In the laboratory, NH4H2PO4 (at 656 nm, r63, clamped) shows a Pockels coefficient of 5.5 pm/V.
According to lab measurements, Ba2NaNb5O15 (at 633 nm, r23, unclamped, absolute value) has a Pockels coefficient of 13 pm/V.